Reported measurements

[lab-measured] Al2O3 (ceramic, purity above 99.5 wt%): Young's modulus = 400 GPa
[lab-measured] MoS2 (monolayer, effective modulus, uncertainty 100 GPa): Young's modulus = 270 GPa
[lab-measured] Cu (whisker, along its length): Young's modulus = 124 GPa
[lab-measured] SiO2 (amorphous, sol-gel silica): Young's modulus = 73 GPa
[lab-measured] Fe (ingot iron, 99.9+% purity): Young's modulus = 208 GPa
[lab-measured] SiC (ceramic): Young's modulus = 392 GPa
[lab-measured] Al2O3 (fibre, typical value): Young's modulus = 380 GPa
[lab-measured] Al (film, sputtered, 0.05 um thick, possible thickness effect): Young's modulus = 62 GPa
[lab-measured] Al (nominal composite matrix value): Young's modulus = 70 GPa
[lab-measured] Al2O3 (ceramic, 99.5% pure, under 1% porosity): Young's modulus = 360 GPa
[lab-measured] Mn0.801Ni0.199 (polycrystal, composition converted from 79Mn-21Ni wt%): Young's modulus = 98 GPa
[lab-measured] Sc: Young's modulus = 79.3 GPa
[lab-measured] Ta (bcc): Young's modulus = 185 GPa
[lab-measured] Th (Fm-3m, fcc): Young's modulus = 72.57 GPa
[lab-measured] Ag (Fm-3m, fcc, 298 K): Young's modulus = 76.2 GPa
[lab-measured] Zn (low reliability): Young's modulus = 118 GPa
[lab-measured] Al67Zr25Fe8 (Pm-3m, L1_2): Young's modulus = 166 GPa
[lab-measured] Au (annealed): Young's modulus = 79.43 GPa
[lab-measured] C (Fd-3m, film, diamond, CVD, (220) texture): Young's modulus = 1136 GPa
[lab-measured] C (Fd-3m, diamond, along [110]): Young's modulus = 1165 GPa
[lab-measured] Dy: Young's modulus = 63.11 GPa
[lab-measured] WC (hexagonal): Young's modulus = 669 GPa
[lab-measured] HfC (ceramic, density 11.94 g/cm3, not fully dense, 298 K): Young's modulus = 424.4 GPa
[lab-measured] HfCoSb (polycrystal, half-Heusler, spark plasma sintered): Young's modulus = 192 GPa
[lab-measured] Cr2AlC (211 MAX phase): Young's modulus = 285 GPa
[lab-measured] Cr2O3 (film, thermally grown oxide scale on Ce-containing 20-25-Nb steel, polished cross-section, 298 K): Young's modulus = 296 GPa
[lab-measured] TiN (film, 1.3 um film on steel, 2 min pre-sputtering, possible micro-defects): Young's modulus = 433 GPa
[lab-measured] Sc (P63/mmc, α, close-packed hexagonal, 300 K): Young's modulus = 74.4 GPa
[lab-measured] Ir: Young's modulus = 530 GPa
[lab-measured] Pb0.47Sn0.53Te (Fm-3m, 6.6e+19 carriers per cm³, NaCl type, along [111], 298 K): Young's modulus = 40.2 GPa
[lab-measured] CaF2: Young's modulus = 118 GPa
[lab-measured] Cu (polycrystal): Young's modulus = 110.82 GPa